In the laboratory, SrSi2 (cubic) shows a density of 3.35 g/cm³.
In the laboratory, P4S3 (specific gravity at 17 C, 290 K) shows a density of 2.03 g/cm³.
In the laboratory, AlWO4 (C2/m) shows a density of 7.69 g/cm³.
In the laboratory, Tl3PbBr5 (P212121, orthorhombic) shows a density of 6.8 g/cm³.
In the laboratory, Er (hexagonal, 173 K) shows a density of 9.0894 g/cm³.
In the laboratory, Cu (polycrystal, electrodeposited from cyanide bath, no addition agents) shows a density of 8.908 g/cm³.
According to lab measurements, Cr (288 to 293 K) has a density of 7 g/cm³.
According to lab measurements, H2SeO4(H2O) has a density of 2.6 g/cm³.
In the laboratory, Zn5(OH)8Cl2(H2O) (R-3m, simonkolleite, measured specific gravity) shows a density of 3.2 g/cm³.
In the laboratory, NiAl (Pm-3m, B2) shows a density of 5.85 g/cm³.
According to lab measurements, CsBa2I5 (Eu-doped) has a density of 4.9 g/cm³.
According to lab measurements, Li3BP2O8 (triclinic) has a density of 2.637 g/cm³.
In the laboratory, Y2O3 (Ia-3, cubic) shows a density of 5.031 g/cm³.
In the laboratory, Li2SiO3 (amorphous) shows a density of 2.34 g/cm³.
In the laboratory, Ni (Fm-3m, fcc) shows a density of 8.85 g/cm³.
In the laboratory, Gd3Ga5O12 (Nd,Cr-codoped) shows a density of 7.042 g/cm³.
In the laboratory, Bi (electrolytic, 298 K) shows a density of 9.8 g/cm³.
In the laboratory, Sn (I41/amd, tetragonal, from unit cell) shows a density of 7.329 g/cm³.
In the laboratory, Mg3P2 (Mn2O3 type) shows a density of 2.055 g/cm³.
In the laboratory, (ZrO2)0.88(Y2O3)0.12 (Fm-3m, fluorite, X-ray density, 298 K) shows a density of 5.89 g/cm³.
According to lab measurements, ZrB (Fm-3m, NaCl type) has a density of 6.7 g/cm³.
According to lab measurements, Cu2Cl(OH)3 (atacamite, from specific gravity) has a density of 3.76 g/cm³.
In the laboratory, Al2O3 (γ) shows a density of 3.66 g/cm³.
In the laboratory, NaClO4 (orthorhombic) shows a density of 2.5357 g/cm³.